Reported measurements

When S (orthorhombic, 293 K) is measured, the heat capacity is 23 J/(mol K).
Researchers measured Dy2O3 (298 K) and found that its heat capacity is 108 J/(mol K).
Researchers measured Fe2O3 (hematite, 298 K) and found that its heat capacity is 105 J/(mol K).
When TiC (298.15 K) is measured, the heat capacity is 34 J/(mol K).